| composition | extinction coefficient, experimental |
|---|---|
| Ti (at 10000 nm, 300 K) | 19.7 |
| Cr (at 10000 nm) | 22.8 |
| Cu (film, at 10250 nm) | 60.6 |
| InSb (at 619.9 nm) | 1.773 |
| Au (at 9180 nm) | 51.6 |
| Fe (at 10600 nm, 298 K) | 27 |
| Au (at 1000 nm) | 6.044 |
| GaP (at 6500 nm) | 0.000429 |
| Al (at 488 nm) | 5.92 |
| CoSi2 (Fm-3m, film, at 590 nm, fluorite, epitaxial MBE film) | 1.409 |
| Cu (film, at 397 nm) | 2.116 |
| TiSi2 (at 6199 nm, C54, along a) | 21.248 |
| Ge (at 619.9 nm) | 0.933 |
| ZnSe (film, at 515 nm, evaporated, absorption only) | 0.0034 |
| Ag (at 532 nm) | 3.429 |
| Ni (film, at 630 nm, electrolytically deposited) | 3.4 |
| Co (at 2250 nm) | 7.18 |
| Cr2O3 (film, at 488 nm) | 0.0225 |
| Ag (at 589.3 nm) | 3.638 |
| NiSi2 (film, at 590.4 nm, polycrystalline film) | 2.217 |
| TiN0.2C0.8 (at 600 nm) | 2.3 |
| Ti (at 1090 nm, 293 K) | 4.02 |
| Re (at 1600 nm, bulk) | 8.73 |
| InP (at 746.9 nm, 245 K) | 0.32897 |